Measured properties

## CsCr(SO4)2(H2O)12 (298 K)
Experimental results
density: 2.1 g/cm³

## AgO
Experimental results
density: 7.5 g/cm³

## Pb5Ge3O11
Experimental results
density: 7.3 g/cm³

## Ag2GeS3 (orthorhombic, calculated from lattice parameters)
Experimental results
density: 4.8 g/cm³

## Lu3Al5O12 (Pr-doped)
Experimental results
density: 6.7 g/cm³

## Si3N4 (ceramic, commercial hot-pressed, nil porosity)
Experimental results
density: 3.2 g/cm³

## La2(Si6O13)(TeO3)2 (monoclinic)
Experimental results
density: 3.9 g/cm³

## Gd (hcp)
Experimental results
density: 7.9 g/cm³

## Zn2(MoO4)SeO3 (monoclinic)
Experimental results
density: 4.5 g/cm³

## KAlSi3O8 (P-1, microcline, calculated from X-ray cell)
Experimental results
density: 2.6 g/cm³

## GdCl3(H2O)6
Experimental results
density: 2.4 g/cm³

## ZnAl2Se4 (Fd-3m, spinel, metastable high-pressure phase)
Experimental results
density: 4.8 g/cm³